Values from experiment

Q: What density has been measured for Cs4La(NH2)7(NH3) (P21/c)?
A: 3.27 g/cm³.